Laboratory data

Experiments find that Ag3SbS3 (R3c, pyrargyrite) has a density of 5.8 g/cm³.
Experiments find that Sn (grey tin, 293 K) has a density of 5.8 g/cm³.
Experiment gives C (Fd-3m, polycrystal, diamond, balas, few inclusions) a density of 3.5 g/cm³.
Experiments find that Cu2ZnSiS4 (orthorhombic, calculated from X-ray cell) has a density of 4 g/cm³.
Experiments find that TiB2 (293 K) has a density of 4.5 g/cm³.
Experiment gives SiO2 (β-tridymite (hexagonal), intermediate form, stable 117-163 C) a density of 2.2 g/cm³.
Experiment gives Na2Hg3Si2S8 (tetragonal, calculated from X-ray cell) a density of 4.7 g/cm³.
Experiments find that W20O58 (monoclinic, X-ray density) has a density of 7.2 g/cm³.
Experiment gives Ge2Sb2Te4 (Fm-3m, film, NaCl type, metastable) a density of 6.5 g/cm³.
Experiment gives Ag2S (Im-3m, β) a density of 7.2 g/cm³.
Experiments find that KAl7(NO3)4Cl2(OH)16(H2O)8 (sveite) has a density of 2 g/cm³.
Experiments find that Ba2SiO4 (Pnma) has a density of 5.4 g/cm³.
Experiment gives ZnAl2S4 (P63mc, wurtzite, prepared at 1100 C) a density of 2.7 g/cm³.
Experiments find that RhSe2 (Pa-3, powder, pyrite, experimental density) has a density of 8 g/cm³.
Experiment gives PbTe (Fm-3m, NaCl-type) a density of 8.2 g/cm³.
Experiments find that MnF2 (P42/mnm, rutile, 293 K) has a density of 3.9 g/cm³.